Experimental results

In the laboratory, C (Fd-3m, at 670 nm, diamond) shows a refractive index of 2.408.